Measured properties

In the laboratory, Ti (3p, average of unresolved doublet, for Ti) shows a core-level binding energy of 34 eV.

In the laboratory, Ba0.9Sr0.1MnO3 (powder, 2H hexagonal perovskite, O 1s, lattice oxygen component; minor secondary phases present, for O) shows a core-level binding energy of 528.9 eV.

According to lab measurements, SiC (Si 2p3/2, carbide component, as-received wafer, for Si) has a core-level binding energy of 101 eV.

In the laboratory, Pd (4p, very weak peak, for Pd) shows a core-level binding energy of 54 eV.